Experimental results

Task: give the experimental result for Np (enthalpy of formation of gaseous atoms at 298 K, 298 K).
Answer: cohesive energy 105 kcal/mol

Q: What cohesive energy has been measured for Be (enthalpy of atomisation at 298 K, 298.15 K)?
A: 77 kcal/mol.

Task: give the experimental result for CdF2 (Fm-3m, fluorite).
Answer: cohesive energy 230 kcal/mol

Q: What cohesive energy has been measured for As (enthalpy of atomization at 298 K, 298 K)?
A: 72 kcal/mol.

Task: give the experimental result for Er (heat of sublimation).
Answer: cohesive energy 75 kcal/mol

Q: What cohesive energy has been measured for Ag (Fm-3m, ccp, enthalpy of atomization, 298 K)?
A: 68 kcal/mol.

Q: What cohesive energy has been measured for Mn (enthalpy of atomization)?
A: 67 kcal/mol.

Task: give the experimental result for C (graphite, 298 K).
Answer: cohesive energy 171 kcal/mol

Q: What cohesive energy has been measured for Zn (heat of sublimation at the melting point)?
A: 30 kcal/mol.

Task: give the experimental result for AlCl3 (298 K).
Answer: cohesive energy 308 kcal/mol

Task: give the experimental result for C (heat of atomisation).
Answer: cohesive energy 171 kcal/mol

Task: give the experimental result for NaI (Fm-3m, rock-salt).
Answer: cohesive energy 120 kcal/mol

Q: What cohesive energy has been measured for Po (heat of atomization at 300 K or melting point, whichever lower)?
A: 35 kcal/mol.

Q: What cohesive energy has been measured for Au (Fm-3m, fcc, atomization enthalpy at 298 K, 298 K)?
A: 88 kcal/mol.

Task: give the experimental result for Sr (at 298.15 K or melting point, whichever is lower).
Answer: cohesive energy 39 kcal/mol

Q: What cohesive energy has been measured for Ba (heat of atomisation at 298 K and 1 atm, 298 K)?
A: 42 kcal/mol.